According to lab measurements, Cs (solid at the melting point) has a volume thermal expansion coefficient of 290 10⁻⁶/K.

In the laboratory, WC (273 to 373 K) shows a volume thermal expansion coefficient of 15 10⁻⁶/K.

According to lab measurements, CsCl (Pm-3m, CsCl structure) has a volume thermal expansion coefficient of 138 10⁻⁶/K.

According to lab measurements, SnI4 (Pa-3, 194 to 273 K) has a volume thermal expansion coefficient of 300 10⁻⁶/K.

According to lab measurements, Co (three times literature linear coefficient) has a volume thermal expansion coefficient of 36.9 10⁻⁶/K.

According to lab measurements, KI (298 K) has a volume thermal expansion coefficient of 128 10⁻⁶/K.

According to lab measurements, Pd (three times linear coefficient) has a volume thermal expansion coefficient of 33 10⁻⁶/K.

In the laboratory, H2O (ice) shows a volume thermal expansion coefficient of 160 10⁻⁶/K.

In the laboratory, C60 (fcc) shows a volume thermal expansion coefficient of 62 10⁻⁶/K.

According to lab measurements, CaSiO3 (pseudowollastonite, 298 K) has a volume thermal expansion coefficient of 27.8 10⁻⁶/K.

According to lab measurements, Fe3C (cementite) has a volume thermal expansion coefficient of 37.5 10⁻⁶/K.

According to lab measurements, Br (solid, 0 to 79 K) has a volume thermal expansion coefficient of 200 10⁻⁶/K.

In the laboratory, Be (75 K) shows a volume thermal expansion coefficient of 1.5 10⁻⁶/K.

According to lab measurements, BN (cubic, constant value above 1300 K, 1300 K) has a volume thermal expansion coefficient of 17.6 10⁻⁶/K.

In the laboratory, NH4H2AsO4 (KDP type, mean over the temperature range investigated) shows a volume thermal expansion coefficient of 45.6 10⁻⁶/K.

According to lab measurements, Cs (bcc) has a volume thermal expansion coefficient of 290 10⁻⁶/K.